Values from experiment

K2NbF7 (at 589 nm, greatest principal value) | measured | refractive index 1.4
BaTiO3 (at 633 nm, tetragonal 4mm, along c) | measured | refractive index 2.4
TiO2 (anatase) | measured | refractive index 2.5
MgNH4PO4(H2O)6 (at 589 nm, struvite, anisotropic crystal) | measured | refractive index 1.5
Al2O3 (at 589 nm, γ) | measured | refractive index 1.7
KAlSi3O8 (C2/m, orthoclase, mean of principal indices) | measured | refractive index 1.5
MnS (at 589 nm, cation coordination 6, mean if anisotropic) | measured | refractive index 2.7
ZnTe (at 633 nm, cubic (-43m)) | measured | refractive index 3
CdTe (at 1240 nm) | measured | refractive index 2.8
SiO2 (amorphous, film) | measured | refractive index 1.5
Te (film, approximate) | measured | refractive index 5
S (at 467 nm, α, orthorhombic, greatest principal value) | measured | refractive index 2.3
Be3Al2Si6O18 (at 589 nm, beryl, flux-grown, coloured by dopants, along c) | measured | refractive index 1.6
NaCl (Fm-3m, at 404.7 nm, rock salt, 291 K) | measured | refractive index 1.6
Tl (film, at 640 nm) | measured | refractive index 0.97
Al2O3 (at 486 nm) | measured | refractive index 1.8
Y2O3 (electronic long-wavelength limit, extrapolated from dispersion) | measured | refractive index 1.9
CdTe (at 551 nm) | measured | refractive index 3
CaAl2O4 (P21/c, at 589 nm, monoclinic, greatest principal value) | measured | refractive index 1.7
PbCl2 (film, at 10000 nm, evaporated) | measured | refractive index 2
CaNiSi2O6 (at 589 nm, clinopyroxene, middle principal value) | measured | refractive index 1.8
ZnSe (polycrystal, at 4250 nm, hot-pressed) | measured | refractive index 2.4
ZnS (film, visible light) | measured | refractive index 2.4
LiTaO3 (at 600 nm, rhombohedral perovskite, along c, 298 K) | measured | refractive index 2.2
KIO3 (at 500 nm, triclinic, middle principal value) | measured | refractive index 1.8
Al2SiO5 (at 589 nm, kyanite, mean of highest and lowest indices) | measured | refractive index 1.7
ZnS (F-43m, at 125 nm, cubic) | measured | refractive index 1
CaCO3 (R-3c, at 200 nm, calcite, relative to air, along c, 293 K) | measured | refractive index 1.6
RbGa(SO4)2(H2O)12 (at 589 nm) | measured | refractive index 1.5
HIO3 (at 633 nm, α, along [100]) | measured | refractive index 2
NaBa3Mn4Si6O19(OH)3 (Pnma, at 578 nm, strakhovite, least principal value) | measured | refractive index 1.8
BaCa4Si15O35(H2O)11 (at 589 nm, macdonaldite, greatest principal value) | measured | refractive index 1.5